- Sr2P6O17: unit cell (measured) a = 7.158 Å, b = 13.02 Å, c = 7.172 Å